Measured properties

formula & method & density [g/cm³] \\
\hline
N2 (solid, specific gravity relative to water, 20.7 K) & experiment & 1 \\
Pb3CuO2(OH)2Cl2 (P21/m, chloroxiphite) & experiment & 6.9 \\
BiB3O6 & experiment & 4.9 \\
LuB12 (cubic) & experiment & 4.9 \\
Sr (printed as specific gravity) & experiment & 2.6 \\
KGd(WO4)2 (wolframite type) & experiment & 7.3 \\
Se (α-Se8, monoclinic) & experiment & 4.4 \\
Pr117Co57Sn112 (Fm-3m, powder, calculated from X-ray cell) & experiment & 7.5 \\
MgB6O10(H2O)5 (Pbca, aksaite, calculated from X-ray cell) & experiment & 2 \\
ThSi2 (tetragonal) & experiment & 7.9 \\
Cu (commercial purity, typical value, 298 K) & experiment & 8.9 \\
MnO2 (polianite) & experiment & 5 \\